Experimental results

compound	bond length (measured) [Å]
TiO2 (Pbca, brookite, Ti-O(IIb) bond, for Ti-O, 553 K)	1.938
MnSiO3 (pyroxmangite, tetrahedron mean, site Si4, for Si-O)	1.629
Ca2Pb3(PO4)3F (P63/m, fluorphosphohedyphane, apatite structure, for Pb-F)	2.867
(NH4)2Cd(H2O)6(SO4)2 (to water oxygen, 4 longer bonds, for Cd-O)	2.3
Cu(NH3)4I6 (for Cu-N)	2.04
KLuNb6Cl18 (mean within Nb6 cluster, for Nb-Nb)	2.916
(NH4)2S2O8 (P21/c, bridging peroxide oxygen, for S-O)	1.64
URu2Si2 (I4/mmm, ThCr2Si2 type, for U-Ru)	3.164
CsCl (for Cs-Cl, 920 K)	3.57
Se (β-monoclinic, for Se-Se)	2.34
Cs2Mo6Te6 (P63/m, Tl2Mo6Se6 type, shortest of the Mo-chalcogen distances, for Mo-Te)	2.802
TlCu7Se4 (I4/m, for Tl-Se)	3.39
Cs2Ti3Nb12Cl27O8 (mean, apical Cl bridging two clusters, for Nb-Cl)	2.626
CsI3 (shorter bond of asymmetric triiodide, for I-I, 113 K)	2.842
CaIn2 (P63/mmc, CaIn2 type, for In-In)	2.91
Tm (P63/mmc, hcp, for Tm-Tm, 293 K)	3.453